Pa2O5 (cubic) by measurement -> unit cell a = 5.446 Å